Reported measurements

Researchers measured Zr2SC (P63/mmc) and found that its unit cell is a = 3.4 Å, c = 12.13 Å.
Researchers measured Pb(Yb0.5Ta0.5)O3 and found that its unit cell is a = 4.13 Å.
When Sr2ZnGe2OS6 (tetragonal) is measured, the unit cell is a = 9.405 Å.
Researchers measured CaSi2 (I41/amd, α-ThSi2 type) and found that its unit cell is a = 4.283 Å, c = 13.53 Å.
Researchers measured LiCdFeF6 (P-31c, LiCaAlF6 type) and found that its unit cell is a = 5.118 Å, c = 9.543 Å.
When P4S10 (powder, triclinic, cell setting with alpha 100.0, beta 93.8, gamma 108.5 deg) is measured, the unit cell is a = 9.07 Å, b = 9.07 Å, c = 9.16 Å.
When Fe3NiN (perovskite) is measured, the unit cell is a = 3.79 Å.
When CrOOH (bracewellite) is measured, the unit cell is a = 4.49 Å, b = 9.86 Å, c = 2.97 Å.
When Na6(ZnPO4)6(H2O)8 (P-43n, sodalite) is measured, the unit cell is a = 8.82 Å.
When Ba (Im-3m, bcc, 298 K) is measured, the unit cell is a = 5.02 Å.
Researchers measured BaGeO3 (pseudowollastonite, hexagonal) and found that its unit cell is a = 7.64 Å, c = 10.8 Å.
When YCrB4 (298 K) is measured, the unit cell is a = 5.972 Å.
When NH4Cl0.842Br0.158 (powder, solid) is measured, the unit cell is a = 3.895 Å.
Researchers measured V0.96Ti0.04O2 (M1, 298 K) and found that its unit cell is a = 5.767 Å, b = 4.526 Å, c = 5.384 Å.
Researchers measured Li3N (P6/mmm) and found that its unit cell is a = 3.66 Å, c = 3.89 Å.
When YCo2B2 (I4/mmm, body-centred tetragonal) is measured, the unit cell is a = 3.561 Å, c = 9.353 Å.
When Dy2Ir3Ge5 (U2Co3Si5 type) is measured, the unit cell is a = 10.122 Å, b = 11.71 Å, c = 5.95 Å.
Researchers measured Tl (Im-3m, bcc, high-temperature phase, above 230 C) and found that its unit cell is a = 3.874 Å.
Researchers measured Y (cph) and found that its unit cell is a = 3.65 Å.
When NaBePO4 (beryllonite) is measured, the unit cell is a = 8.15 Å, b = 7.78 Å, c = 14.2 Å.
Researchers measured Tl2CrO4 (β-K2SO4 type) and found that its unit cell is a = 7.91 Å, b = 5.91 Å, c = 10.727 Å.
Researchers measured Ca2Al2FeSi3O12(OH) (epidote) and found that its unit cell is a = 8.9 Å, b = 5.63 Å, c = 10.2 Å.
When BaSi2 (orthorhombic BaSi2 type, 300 K) is measured, the unit cell is a = 8.942 Å, b = 6.733 Å, c = 11.555 Å.
When Ba4C60 (bco) is measured, the unit cell is a = 11.61 Å, b = 11.234 Å, c = 10.882 Å.